- HgI (I4/mmm, HgCl type): unit cell (experimental) a = 4.93 Å, c = 11.63 Å